Measurements on Ho(OH)WO4 (monoclinic, approximate, common to Dy and Ho compounds) yield a monoclinic angle β of 114.7 °.
Measurements on RbAlGe3O8 (high sanidine, 298 K) yield a monoclinic angle β of 116.74 °.
By experiment, one obtains for KPrSiS4 (monoclinic) a monoclinic angle β of 107.76 °.
By experiment, one obtains for PrH3(SeO3)2(Se2O5) a monoclinic angle β of 91.68 °.
Measurements on Ba3Sn2S7 (monoclinic) yield a monoclinic angle β of 100.77 °.
By experiment, one obtains for NaCaB5O7(OH)4(H2O)3 (probertite) a monoclinic angle β of 100.25 °.
By experiment, one obtains for (PbSe)1.14(NbSe2)3 (powder, monoclinic misfit layer, NbSe2 sublattice) a monoclinic angle β of 92.22 °.
By experiment, one obtains for RbHSO4 (non-polar phase above Curie point) a monoclinic angle β of 121 °.
By experiment, one obtains for CaCeAl2FeSi3O12(OH) (allanite-(Ce), natural crystal, mixed rare earths) a monoclinic angle β of 114.77 °.
By experiment, one obtains for MgWO4 (powder, huanzalaite) a monoclinic angle β of 90.71 °.
Measurements on CuAg3Pb4Sb12S24 (nakaséite) yield a monoclinic angle β of 90 °.
By experiment, one obtains for Na3FeF6 (cryolite type) a monoclinic angle β of 90.4 °.
By experiment, one obtains for Fe3Se4 (powder, monoclinic, pseudo NiAs type, 293 K) a monoclinic angle β of 91.98 °.
By experiment, one obtains for CoBr2(H2O)2 (low-temperature packing arrangement, chains along b, 77 K) a monoclinic angle β of 91 °.
Measurements on CaMg3Y8O16 yield a monoclinic angle β of 92.4 °.
Measurements on Al(OH)3 (gibbsite, monoclinic) yield a monoclinic angle β of 94.57 °.
Measurements on Ni50Mn34Al16 (14M martensite) yield a monoclinic angle β of 94.5 °.
Measurements on CuP2 (mP12, CuP2 type) yield a monoclinic angle β of 112.68 °.
By experiment, one obtains for PrAlO3 (monoclinic perovskite-like, I2/m) a monoclinic angle β of 90 °.
By experiment, one obtains for NaZn3(AsO4)(AsO3OH)2 (alluaudite type, 293 K) a monoclinic angle β of 112.79 °.
By experiment, one obtains for Al2(PO4)(VO4)(H2O)8 (schoderite) a monoclinic angle β of 91.8 °.
By experiment, one obtains for MoO2 (monoclinic) a monoclinic angle β of 120.95 °.
By experiment, one obtains for Ti3O5 (α', 298 K) a monoclinic angle β of 138.15 °.
Measurements on TaFeTe4 (α, after heating to 450 °C, coexisting with β phase) yield a monoclinic angle β of 110.83 °.